Laboratory data

composition, source, Young's modulus [GPa]
Cu0.7Zn0.3, measured, 105
"Ge (computed from single-crystal stiffnesses, along [100])", measured, 103.7
"Al2O3 (ceramic, cutting tool material)", measured, 365
"Co (polycrystal, 99.6% purity, 173 K)", measured, 213.78
"TiO2 (ceramic, typical, dense ceramic)", measured, 280
"Al2O3 (continuous melt-grown whisker, along filament axis, supplier data)", measured, 462
"Gd2O3 (porosity 3.47%, 1673 K)", measured, 120
"Be (polycrystal, commercial grade S-200FH)", measured, 303
"Fe3O4 ((100) face, magnetite, indentation modulus on (100) surface)", measured, 174
"SiC (ceramic, sintered, density 3.1 g/cm3)", measured, 380
"TiNi (shape memory alloy, 49-51 at.% Ni)", measured, 82
"CsBr (polycrystal, Hill average computed from single-crystal elastic constants, 300 K)", measured, 22.3
"Ag (polycrystal, 473 K)", measured, 77
"SiC (ceramic, α, hot-pressed)", measured, 480
Yb, measured, 23.9
"Si3N4 (ceramic, sintered, Y2O3 additive, 298 K)", measured, 275
Nb (bcc), measured, 104
"Mo (Im-3m, bcc)", measured, 341
"SiO2 (quartz, x-cut, along a)", measured, 79
Nb (293 K), measured, 100
"BeAl2O4 (chrysoberyl (alexandrite), Cr-doped laser crystal)", measured, 469
"Si (amorphous, film, hydrogenated a-Si:H, Si-implanted 1e13 cm-2)", measured, 115
TiC (298 K), measured, 439.3
Be, measured, 269
Pb (293 K), measured, 15.7
"Au (polycrystal, pure, annealed)", measured, 77
"Ce0.9Fe3.5Co0.5Sb12 (polycrystal, skutterudite, CGSR and wet-milled powder)", measured, 126.8
"ZrB2 (P6/mmm, AlB2 type)", measured, 440
"Mg65Y15Cu20 (amorphous, bulk metallic glass)", measured, 41
B4C (moulded), measured, 500
"LiF (polycrystal, 298 K)", measured, 113
"ZnO (film, sputtered on Al/SiO2/Si)", measured, 121.8